Experimental results

BaSO4 (Pnma, at 397 nm, baryte, least principal value) by measurement -> refractive index 1.653